Reported measurements

By experiment, one obtains for LiGaO2 (β, orthorhombic) a unit cell of a = 5.4 Å, b = 6.37 Å, c = 5.01 Å.
Measurements on Al2O3 (R-3c, α, 1076 K) yield a unit cell of a = 4.78 Å, c = 13.07 Å.
By experiment, one obtains for Na4Mn14O27(H2O)21 (buserite) a unit cell of a = 17.5 Å, b = 30.7 Å, c = 10.2 Å.
By experiment, one obtains for NbAs2 (NbAs2 type, monoclinic) a unit cell of a = 9.36 Å, b = 3.38 Å, c = 7.79 Å.
Measurements on Cr3P (tetragonal) yield a unit cell of c = 4.56 Å.
By experiment, one obtains for HoCo4B (P6/mmm, CeCo4B type, 298 K) a unit cell of a = 4.98 Å.
By experiment, one obtains for Pr3Ni13B2 (P6/mmm, 298 K) a unit cell of a = 5.02 Å.
By experiment, one obtains for Tl2CdNi(NO2)6 a unit cell of a = 10.39 Å.
Measurements on YNi5 (P6/mmm, D2d) yield a unit cell of a = 4.87 Å, c = 3.97 Å.
By experiment, one obtains for Zr4Co4Si7 (I4/mmm, Co4Zr4Ge7 type) a unit cell of a = 12.94 Å, c = 5.09 Å.
By experiment, one obtains for BaSnSi3O9 (P-6c2, pabstite, synthetic) a unit cell of a = 6.73 Å, c = 9.85 Å.
Measurements on CaFe2As2 (tetragonal) yield a unit cell of c = 11.76 Å.
By experiment, one obtains for Au (cubic) a unit cell of a = 4.07 Å.
By experiment, one obtains for Ga2Se3 (F-43m, zincblende type) a unit cell of a = 5.42 Å.
By experiment, one obtains for BaBPO5 (hexagonal, cell with doubled c) a unit cell of a = 7.11 Å, c = 13.98 Å.
By experiment, one obtains for Rh0.364Se0.636 (Pa-3, pyrite (C2)) a unit cell of a = 6.01 Å.
By experiment, one obtains for TmGeAl (DyGeAl type) a unit cell of a = 4.02 Å, b = 10.33 Å.
Measurements on CoSO4(H2O)7 (bieberite) yield a unit cell of a = 14.13 Å, b = 6.55 Å, c = 11 Å.
Measurements on MgSiP2 (I-42d, chalcopyrite, 298 K) yield a unit cell of c = 10.11 Å.
Measurements on Ca3Co3.8Ru0.2O9 (ceramic, misfit-layered, b1 of two misfit sublattices, nominal composition) yield a unit cell of b = 4.56 Å.
Measurements on K2BaSnSe4 (trigonal, 153 K) yield a unit cell of a = 26.44 Å, c = 7.75 Å.
Measurements on Al4.8Si1.2O9.6 (mullite) yield a unit cell of a = 7.58 Å, b = 7.68 Å, c = 2.89 Å.
Measurements on ZrN (Fm-3m, NaCl type) yield a unit cell of a = 4.58 Å.
By experiment, one obtains for HgBa2Ca3Cu4O10 (P4/mmm, oxygen content 10+δ) a unit cell of a = 3.85 Å, c = 19.01 Å.